In the laboratory, Gd4Sb3 shows a Curie temperature of 260 K.
In the laboratory, Ce3Fe27.5V1.5H6.5 (C2/m, powder) shows a Curie temperature of 461 K.
In the laboratory, Ti8Mn3Ru18B8 shows a Curie temperature of 120 K.
In the laboratory, Zn0.1854Ni0.7292Cu0.1005Fe1.9899O4 (Fd-3m, spinel) shows a Curie temperature of 730 K.
In the laboratory, La0.68Y0.07Ba0.25MnO3 (polycrystal, hot pressed, 76% dense) shows a Curie temperature of 340 K.
According to lab measurements, Nd0.5Ca0.4Sr0.1MnO3 (Pnma, orthorhombic perovskite, at 0.05 T) has a Curie temperature of 150 K.
According to lab measurements, Th2Fe17 (R-3m, Th2Zn17 type) has a Curie temperature of 295 K.
According to lab measurements, La0.7Sr0.3MnO3 (rhombohedral) has a Curie temperature of 360 K.
According to lab measurements, EuFe4P12 (approximate) has a Curie temperature of 100 K.
In the laboratory, Pr0.9Pb0.1MnO3 shows a Curie temperature of 150 K.
In the laboratory, Fe91Zr9 (amorphous, hydrogen-free) shows a Curie temperature of 230 K.
According to lab measurements, Mn4N0.75C0.25 has a Curie temperature of 850 K.